{"formula": "Mn2VAl (Fm-3m, L21, 5 K)", "source": "experimental", "saturation moment per atom [μB]": 0.485}
{"formula": "Ni0.75Pt0.25", "source": "experimental", "saturation moment per atom [μB]": 0.44}
{"formula": "PtMnSb (F-43m, C1b)", "source": "experimental", "saturation moment per atom [μB]": 1.38}
{"formula": "CoS2 (Pa-3, pyrite, per Co atom)", "source": "experimental", "saturation moment per atom [μB]": 0.85}
{"formula": "Mg1.3Fe1.4Ti0.3O4 (Fd-3m, polycrystal, spinel, quenched from 900 C)", "source": "experimental", "saturation moment per atom [μB]": 0.2}
{"formula": "Zn0.7Fe2.3O4", "source": "experimental", "saturation moment per atom [μB]": 0.786}
{"formula": "Ni0.973Sn0.027 (extrapolated to 0 K)", "source": "experimental", "saturation moment per atom [μB]": 0.49}
{"formula": "Ni (Fm-3m, fcc, 298 K)", "source": "experimental", "saturation moment per atom [μB]": 0.61}
{"formula": "Fe0.898Au0.102", "source": "experimental", "saturation moment per atom [μB]": 2.02}
{"formula": "Fe3O4 (Fd-3m, spinel)", "source": "experimental", "saturation moment per atom [μB]": 0.576}
{"formula": "Ni0.966Au0.034 (extrapolated to 0 K)", "source": "experimental", "saturation moment per atom [μB]": 0.58}
{"formula": "Y2Ni6.8", "source": "experimental", "saturation moment per atom [μB]": 0.0495}
{"formula": "DyNi4B", "source": "experimental", "saturation moment per atom [μB]": 1.37}
{"formula": "Cu2MnIn (Heusler)", "source": "experimental", "saturation moment per atom [μB]": 0.9}
{"formula": "GdFe2 (Fd-3m, C15)", "source": "experimental", "saturation moment per atom [μB]": 1.12}
{"formula": "Fe (saturation value at 0 K, 0 K)", "source": "experimental", "saturation moment per atom [μB]": 2.221}